SrF2 (Fm-3m, fluorite, 298 K) | measured | zone-centre TO phonon 217 cm⁻¹
AlN (P63mc, E1, 77 K) | measured | zone-centre TO phonon 672.4 cm⁻¹